Measured properties

Measurements on SiC (α, hexagonal axes, same for all α polytypes) yield a unit cell of a = 3.073 Å. By experiment, one obtains for Al (Fm-3m, fcc, 298 K) a unit cell of a = 4 Å. By experiment, one obtains for Cr0.65Co0.35 (Im-3m, A2 (bcc), solubility limit) a unit cell of a = 2.856 Å. By experiment, one obtains for CeRhGe3 (I4mm, BaNiSn3 type) a unit cell of c = 10.032 Å. By experiment, one obtains for Li3K3P6O18(H2O) (R-3) a unit cell of a = 15.047 Å, c = 12.779 Å. Measurements on AlB12 (tetragonal) yield a unit cell of a = 10.16 Å, c = 14.28 Å. By experiment, one obtains for C (film, face-centered cubic γ-phase, formed by ion irradiation) a unit cell of a = 3.57 Å. By experiment, one obtains for K3PdH3 (Pm-3m, powder, high-temperature phase, 503 K) a unit cell of a = 5.41 Å.